Experimental results

In the laboratory, Yb (Fm-3m, fcc, heat of sublimation at 25 C, 298 K) shows a cohesive energy of 36.473 kcal/mol.
According to lab measurements, La (sublimation enthalpy at 0 K, 0 K) has a cohesive energy of 103 kcal/mol.
According to lab measurements, Mn (298 K) has a cohesive energy of 68 kcal/mol.
According to lab measurements, Au (heat of sublimation at 0 K, 0 K) has a cohesive energy of 91 kcal/mol.
According to lab measurements, Al (enthalpy of atomization) has a cohesive energy of 79 kcal/mol.
According to lab measurements, Cs (approximate, heat of condensation) has a cohesive energy of 20 kcal/mol.
In the laboratory, Rh (sublimation enthalpy at 298 K, 298 K) shows a cohesive energy of 134.2 kcal/mol.
In the laboratory, Si shows a cohesive energy of 107.6 kcal/mol.
According to lab measurements, AlAs (F-43m, sphalerite, heat of atomization from formation and evaporation heats) has a cohesive energy of 172.35 kcal/mol.
According to lab measurements, CaO (experimental atomization energy per formula unit) has a cohesive energy of 254.7 kcal/mol.
According to lab measurements, GaP (atomization energy per formula unit) has a cohesive energy of 167 kcal/mol.
According to lab measurements, Au (at 0 K) has a cohesive energy of 92 kcal/mol.
According to lab measurements, Ag (enthalpy of sublimation) has a cohesive energy of 69.1 kcal/mol.
According to lab measurements, Au (sublimation to monatomic vapour, 298 K) has a cohesive energy of 92 kcal/mol.
In the laboratory, Sm (enthalpy of vaporization of the solid at 298 K, 298 K) shows a cohesive energy of 49.4 kcal/mol.
In the laboratory, Ag (energy of vaporization) shows a cohesive energy of 67.4 kcal/mol.
According to lab measurements, Mo (latent heat of vaporization) has a cohesive energy of 156 kcal/mol.
According to lab measurements, Pu (enthalpy of sublimation) has a cohesive energy of 83 kcal/mol.
According to lab measurements, Co (P63/mmc, hcp, enthalpy of atomization, 298 K) has a cohesive energy of 101.6 kcal/mol.
In the laboratory, PbS shows a cohesive energy of 137 kcal/mol.
According to lab measurements, Pd (enthalpy of atomisation at 298 K, 298 K) has a cohesive energy of 90 kcal/mol.
According to lab measurements, Ni (heat of atomization) has a cohesive energy of 101.61 kcal/mol.
In the laboratory, Pt (enthalpy of atomization at 300 K, 300 K) shows a cohesive energy of 135 kcal/mol.
In the laboratory, Ge (standard heat of atomization) shows a cohesive energy of 90 kcal/mol.
According to lab measurements, Pb (standard enthalpy of atomization at 298 K, 298 K) has a cohesive energy of 46.34 kcal/mol.
In the laboratory, Li (heat of sublimation, 298 K) shows a cohesive energy of 36.5 kcal/mol.
In the laboratory, Au (enthalpy of atomisation at 298 K, 298 K) shows a cohesive energy of 88 kcal/mol.
In the laboratory, CdSe (atomization energy per formula unit) shows a cohesive energy of 108.8 kcal/mol.
In the laboratory, La (heat of sublimation) shows a cohesive energy of 102 kcal/mol.
According to lab measurements, V (enthalpy of atomisation at 298 K, 298 K) has a cohesive energy of 122.9 kcal/mol.
According to lab measurements, Te (enthalpy of atomization at 298.15 K, 298 K) has a cohesive energy of 46 kcal/mol.
In the laboratory, Dy (enthalpy of formation of gaseous atoms at 298 K, 298 K) shows a cohesive energy of 71 kcal/mol.